{"formula": "Pt (0.05% impurities, 223 K)", "source": "measured", "thermal conductivity [W/(m K)]": 71}
{"formula": "Cu (373 K)", "source": "measured", "thermal conductivity [W/(m K)]": 388}